Ag2SnTe3 has a bandgap of approximately 0.08 eV.

Mo6Te6I2 is a metallic conductor, and has no bandgap.